{"formula": "SiC (hexagonal, alpha, 298.15 K)", "source": "measured", "standard entropy [J/(mol K)]": 16.48}
{"formula": "Na4V2O7 (298 K)", "source": "measured", "standard entropy [J/(mol K)]": 318.4}